In the laboratory, Nb0.6Re0.1Zr0.1Hf0.1Ti0.1 (calorimetric) shows a Debye temperature of 240 K. According to lab measurements, Co (P63/mmc, hcp, low-temperature limit (0 K), calorimetric) has a Debye temperature of 460 K. According to lab measurements, Si has a Debye temperature of 658 K. In the laboratory, Au (high-temperature value, from about a third of theta to theta, resistivity) shows a Debye temperature of 200 K. In the laboratory, Kr (solid, from low-temperature specific heat, calorimetric) shows a Debye temperature of 72 K. According to lab measurements, Mg (non-cubic crystal, approximate average value, calorimetric) has a Debye temperature of 320 K. In the laboratory, Nb0.075Ir0.925 shows a Debye temperature of 416 K. According to lab measurements, Li (calorimetric) has a Debye temperature of 400 K. In the laboratory, Ca (room temperature fit, calorimetric, 298 K) shows a Debye temperature of 230 K. In the laboratory, LiIO3 (hexagonal, Hill average of measured adiabatic single-crystal elastic constants, elastic, 298 K) shows a Debye temperature of 311.2 K. According to lab measurements, ZnO (P63mc, wurtzite, 300 K) has a Debye temperature of 400 K. According to lab measurements, Sn (film, evaporated layer 0.5-1.1 um thick) has a Debye temperature of 187 K. According to lab measurements, Cu (low-temperature limit, calorimetric, 1 to 5 K) has a Debye temperature of 344 K. In the laboratory, NaCl (from specific heat between half and 1.5 times theta, calorimetric) shows a Debye temperature of 275 K. In the laboratory, Sn (derived from measured sound speeds, elastic) shows a Debye temperature of 185 K. In the laboratory, Al (low-temperature value, T < theta/100, calorimetric) shows a Debye temperature of 428 K.